The band gap is 2.54 eV for Li2In2SiSe6 and 2.4 eV for SiSe2.